Reported measurements

When Lu5Si3 (P63/mcm, Mn5Si3 type) is measured, the unit cell is a = 8.21 Å, c = 6.14 Å. When Ca12(PO4)6B2O6 (apatite) is measured, the unit cell is a = 9.343 Å, c = 6.949 Å. When PbTeO3 (monoclinic, sample at 52 mol% PbO) is measured, the unit cell is a = 27.59 Å, b = 4.61 Å, c = 17.97 Å. When Li3Sc2(PO4)3 (P21/n setting with c unique, 293 K) is measured, the unit cell is a = 8.853 Å, b = 12.273 Å, c = 8.802 Å. Researchers measured Ca2Zn4Fe8(PO4)9(OH)9(H2O)16 (jungite) and found that its unit cell is a = 11.98 Å, b = 20.37 Å, c = 9.95 Å. When Bi2Sr2Ca2Cu3O10 is measured, the unit cell is a = 5.42 Å, b = 5.41 Å, c = 37.01 Å. Researchers measured LiAl0.3Co0.7O2 (R-3m, powder, layered α-NaFeO2 type, annealed at 800 °C) and found that its unit cell is c = 14.161 Å. Researchers measured F (α, low-temperature solid) and found that its unit cell is a = 5.5 Å, c = 7.28 Å.